Researchers measured K0.8Na0.2NbO3 (orthorhombic, unclamped, poled along [001]C, multidomain, along c, 298 K) and found that its static permittivity is 313.
When MgO is measured, the static permittivity is 9.8.
Researchers measured ZrO2 (film, solution-processed, annealed at 400 C) and found that its static permittivity is 22.
When BaNd2Ti5O14 (ceramic, microwave frequency) is measured, the static permittivity is 80.
Researchers measured Na2CO3 (at 60 MHz, 298 K) and found that its static permittivity is 8.4.
Researchers measured Si (Fd-3m, diamond, at 1 MHz) and found that its static permittivity is 12.
When CdS is measured, the static permittivity is 9.1.
Researchers measured ZnO (hexagonal, in the basal plane) and found that its static permittivity is 9.2.